Laboratory data

composition & method & density [g/cm³] \\
\hline
As (gray form, 287 K) & experiment & 5.727 \\
VBr2 (298 K) & experiment & 4.58 \\
Pm2O3 & experiment & 7.3 \\
Na4SnSe4 (tetragonal, calculated from X-ray cell) & experiment & 3.607 \\
CoSeO3(H2O)2 (powder) & experiment & 3.41 \\
BaFe12O19 (powder, hexagonal) & experiment & 5.28 \\
Re3W2 (approximate) & experiment & 20 \\
As2O5 (amorphous) & experiment & 4.09 \\
UO3(H2O)2 (Pbca, schoepite) & experiment & 4.8 \\
BaAl2Si3O10(H2O)4 (P-421m, edingtonite, tetragonal, natural mineral, Old Kilpatrick, minor Ca, Na, K) & experiment & 2.69 \\
CaCrO4(H2O)2 (Pbcm, β) & experiment & 2.5 \\
Cu5HoS4 (hexagonal Cu5RTe4 type) & experiment & 5.39 \\
Pd2As (P-62m, β, Fe2P type (C22)) & experiment & 10.44 \\
Fe0.945O (wustite) & experiment & 5.728 \\
ZnSiF6(H2O)6 (R-3, trigonal, I6_1 type) & experiment & 2.15 \\
FeO (cubic, 298 K) & experiment & 6 \\